Measured properties

formula, source, Young's modulus [GPa]
"Cu (fcc, along [100], 298 K)", measured, 66.88
"SiO2 (amorphous, fused quartz, 293 K)", measured, 68.948
Be2C (813 K), measured, 313.81
Cu (in tension), measured, 128
Co74Fe6B20 (amorphous), measured, 175.5
"TiB2 (polycrystal, purity > 98%, 773 K)", measured, 550
"Si (derived from measured elastic constants, along [111])", measured, 186.5
"Al (Fm-3m, fcc, along [100])", measured, 62